When NbCl4 (C2/m, within Nb-Nb cation pairs, for Nb-Nb) is measured, the bond length is 3.06 Å.

When CsReCl4 (Ama2, terminal Cl in Re3 plane, for Re-Cl) is measured, the bond length is 2.502 Å.

When PuMn2 (Fd-3m, Cu2Mg type, Pu-rich, for Pu-Pu) is measured, the bond length is 3.157 Å.

Researchers measured Ba1.14Mo8O16 (triclinic, Mo(1)-O(8), regular clusters, for Mo-O) and found that its bond length is 2.022 Å.